- Mg2Al4Si5O18 (α-indialite (high-temperature hexagonal, beryl type)): unit cell (lab-measured) a = 9.782 Å, c = 9.365 Å
- Li8Zn2Ge3 (trigonal R3c): unit cell (lab-measured) a = 7.555 Å, c = 24.449 Å
- Ni(NH3)6Cl2 (J1_1 type): unit cell (lab-measured) a = 10.1 Å
- GdH3 (hexagonal): unit cell (lab-measured) a = 3.73 Å, c = 6.71 Å
- K4MnCl6 (R-3c, chlormanganokalite): unit cell (lab-measured) a = 11.94 Å, c = 14.81 Å
- Ba0.5Sr0.5TiO3 (cubic): unit cell (lab-measured) a = 3.947 Å
- SrGa2S4 (orthorhombic): unit cell (lab-measured) a = 20.84 Å, b = 20.49 Å, c = 12.21 Å
- UO3 (I41/amd, γ): unit cell (lab-measured) a = 6.9 Å, c = 19.97 Å
- MgCr2O4 (Fd-3m, spinel): unit cell (lab-measured) a = 8.29 Å
- Cu10.4Bi12.6S24 (cuprobismutite, synthetic): unit cell (lab-measured) a = 17.52 Å, b = 3.93 Å, c = 15.26 Å
- PrNiSi2 (CeNiSi2 type): unit cell (lab-measured) a = 4.126 Å, b = 16.47 Å, c = 4.032 Å
- CaWO4 (I41/a, scheelite): unit cell (lab-measured) a = 5.239 Å, c = 11.378 Å
- Ca2BeSi2O7 (jeffreyite): unit cell (lab-measured) a = 14.9 Å, b = 14.9 Å, c = 40.41 Å
- CuSO4(H2O)5 (chalcanthite): unit cell (lab-measured) a = 7.16 Å, b = 10.69 Å, c = 5.96 Å
- YRh1.1Sn3.6 (tetragonal, approximate composition): unit cell (lab-measured) a = 13.772 Å, c = 9.707 Å
- Gd (P63/mmc, hcp, 293 K): unit cell (lab-measured) a = 3.631 Å, c = 5.777 Å